Measurements on KAlSi1.81O5.62(H2O)1.69 (merlinoite, 298.15 K) yield a heat capacity of 248 J/(mol K). By experiment, one obtains for Rb a heat capacity of 31 J/(mol K). By experiment, one obtains for Zn (293 K) a heat capacity of 25 J/(mol K). By experiment, one obtains for Fe (298 K) a heat capacity of 27 J/(mol K). Measurements on Au (fcc, 291 K) yield a heat capacity of 26 J/(mol K). Measurements on CdO yield a heat capacity of 43 J/(mol K). By experiment, one obtains for AlBr3 (from polynomial fit to data, 298 K) a heat capacity of 101 J/(mol K). Measurements on Na (293 K) yield a heat capacity of 27 J/(mol K). Measurements on Li (Im-3m, bcc, 298 K) yield a heat capacity of 23 J/(mol K). By experiment, one obtains for Mg3Si4O10(OH)2 (talc, 298 K) a heat capacity of 322 J/(mol K). Measurements on S (α, rhombic) yield a heat capacity of 23 J/(mol K). Measurements on La2O3 (300 K) yield a heat capacity of 109 J/(mol K). Measurements on Mg (298 K) yield a heat capacity of 24 J/(mol K). By experiment, one obtains for GeO2 (323 K) a heat capacity of 56 J/(mol K). Measurements on Mn (mean over the temperature range, 287 to 370 K) yield a heat capacity of 28 J/(mol K). Measurements on Th (298 K) yield a heat capacity of 27 J/(mol K). Measurements on MgO (from polynomial fit to data, 298.15 K) yield a heat capacity of 37 J/(mol K). By experiment, one obtains for Cu0.805Zn0.195 (α (fcc), 80-20 brass by weight, 298 K) a heat capacity of 24 J/(mol K). By experiment, one obtains for Na (mean over 0 to 100 C, 273 to 373 K) a heat capacity of 28 J/(mol K). By experiment, one obtains for Bi (mean over 0 to 100 C, 273 to 373 K) a heat capacity of 26 J/(mol K). By experiment, one obtains for CaSO4 (α-soluble anhydrite, 294.4 K) a heat capacity of 100 J/(mol K). By experiment, one obtains for AgSCN (298 K) a heat capacity of 63 J/(mol K). Measurements on Pt (mean over range, 290 to 373 K) yield a heat capacity of 27 J/(mol K). Measurements on Sn (Fd-3m, α (grey), 298 K) yield a heat capacity of 26 J/(mol K). By experiment, one obtains for Cr (mean over range, 273 to 373 K) a heat capacity of 24 J/(mol K). Measurements on Mg2SiO4 (300 K) yield a heat capacity of 118 J/(mol K). By experiment, one obtains for Fe (mean over the range, 273 to 373 K) a heat capacity of 26 J/(mol K). Measurements on CuSO4(H2O)5 (298 K) yield a heat capacity of 281 J/(mol K). Measurements on K2U2O7 (298.15 K) yield a heat capacity of 229 J/(mol K). By experiment, one obtains for CdO (Fm-3m, NaCl type, 298.15 K) a heat capacity of 44 J/(mol K). Measurements on HgCl2 (298 K) yield a heat capacity of 77 J/(mol K). Measurements on Sc (293 K) yield a heat capacity of 25 J/(mol K).